composition, source, linear thermal expansion coefficient [10⁻⁶/K]
"Se (hexagonal, 293 to 313 K)", lab-measured, 37
SiC (α), lab-measured, 2.9
"Gd8.67(SiO4)6O (P63/m, oxyapatite, 1473 K)", lab-measured, 8.53
"ZrO2 (Fm-3m, fluorite)", lab-measured, 10
MnO, lab-measured, 13
"C (Fd-3m, diamond, 298 K)", lab-measured, 0.9
"Mg (P63/mmc, HCP, 298 K)", lab-measured, 25.4
"La2NiO4 (Ruddlesden-Popper, oxygen-excess, 298 to 1173 K)", lab-measured, 13.7
ZrO2 (approximate mean up to 1000 C), lab-measured, 7.2
SiC, lab-measured, 5.68
"Mo (Im-3m, bcc)", lab-measured, 4.9
"Sn (Fd-3m, α, diamond structure, 220 K)", lab-measured, 5.4
"W (along fiber axis, 298 K)", lab-measured, 4.5
WC (along c), lab-measured, 4.9
"Rh (fcc, 293 to 373 K)", lab-measured, 8.3
"YCa4O(BO3)3 (Cm, along principal dielectric axis z, along z)", lab-measured, 5.52
"VC0.42 (hexagonal, 298 to 1273 K)", lab-measured, 6.72
"Ba8Cd7.6Ge38.4 (clathrate type I, 150 to 300 K)", lab-measured, 12.02
"BeO (ceramic, 99.5% BeO, specific gravity 2.88, 298 to 1173 K)", lab-measured, 8.5
"Al2O3 (α, ruby, 0.05% Cr-doped, 298 K)", lab-measured, 6
Ba (500 K), lab-measured, 24.6
"Ta4AlC3 (ceramic, β)", lab-measured, 8.2
"Al23O27N5 (ceramic, AlON, 303 to 873 K)", lab-measured, 6.93
ZnSe (373 K), lab-measured, 7.8
"Cs8Sn44 (powder, clathrate type I, 300 to 510 K)", lab-measured, 15.59
"Al (commercial purity, 293 K)", lab-measured, 22.5
"Lu2W3O12 (along c, 393 to 893 K)", lab-measured, -8.3
CuCl (313 to 413 K), lab-measured, 10
"Ag0.809In0.142Cd0.049 (fcc, 573 K)", lab-measured, 21.7
"Y2W3O12 (orthorhombic, average over the three axes, 298 to 1373 K)", lab-measured, -7
Ni1.04Si1.93, lab-measured, 12.06
"Rb8Sn44 (powder, clathrate type I, 300 to 475 K)", lab-measured, 16.66